Values from experiment

Mg3Si2O5(OH)4 (chrysotile, natural asbestos fibre) | experimental | Young's modulus 162 GPa